Measured properties

formula & method & electron mass [m_e] \\
\hline
GaAs (zincblende) & experiment & 0.063 \\